According to lab measurements, CaMgSiO4 (Pnma, monticellite) has a density of 3.1 g/cm³.